In the laboratory, Li3GaN2 (cubic) shows a unit cell of a = 9.61 Å.
According to lab measurements, HgAl2S4 (tetragonal, chalcopyrite type) has a unit cell of a = 5.49 Å.
In the laboratory, La2Li0.5Co0.5O4 (I4/mmm, K2NiF4 type) shows a unit cell of a = 3.78 Å, c = 12.62 Å.
In the laboratory, CuGd3SnS7 (hexagonal) shows a unit cell of c = 6.15 Å.
In the laboratory, Na2Fe3(PO4)3 (alluaudite type) shows a unit cell of a = 12 Å, b = 12.33 Å, c = 6.5 Å.
According to lab measurements, NiCO3(H2O)6 (hellyerite) has a unit cell of a = 10.77 Å, b = 7.3 Å, c = 18.68 Å.
According to lab measurements, LaFeAsO0.64H0.36 (P4/nmm, ZrCuSiAs type) has a unit cell of a = 3.99 Å, c = 8.65 Å.
In the laboratory, NiGa (Pm-3m, CsCl type) shows a unit cell of a = 2.88 Å.
According to lab measurements, AmO (face-centred cubic) has a unit cell of a = 5.04 Å.
According to lab measurements, La (Im-3m, γ, bcc, high-temperature phase, above 861 C) has a unit cell of a = 4.26 Å.
In the laboratory, Ag7GeSe5I (cubic, 475 K) shows a unit cell of a = 11.06 Å.
In the laboratory, Ho1.18Fe4B4 (P-4c2, 298 K) shows a unit cell of a = 6.98 Å.
According to lab measurements, Pd5Sb3 (P63/mmc, γ, filled NiAs type, 933 K) has a unit cell of a = 4.45 Å.
In the laboratory, InP (F-43m, zincblende, 300 K) shows a unit cell of a = 5.87 Å.
In the laboratory, Ni (Fm-3m, fcc, 298 K) shows a unit cell of a = 3.52 Å.
In the laboratory, Ag1.55Cu0.45S (II, cubic, 389 K) shows a unit cell of a = 4.83 Å.
According to lab measurements, Mg2Tm (P63/mmc, MgZn2 type) has a unit cell of c = 9.74 Å.
According to lab measurements, Ir3Ga5 (P-4n2, 298 K) has a unit cell of a = 5.82 Å, c = 14.2 Å.
In the laboratory, Fe3C (cementite) shows a unit cell of a = 5.09 Å, b = 6.74 Å, c = 4.53 Å.
According to lab measurements, SrCr6Fe6O19 (P63/mmc, magnetoplumbite, along a, 298 K) has a unit cell of a = 5.84 Å.
According to lab measurements, Ba4.5Nd9Ti18O54 (subcell, c not doubled) has a unit cell of a = 22.21 Å, b = 12.3 Å, c = 3.84 Å.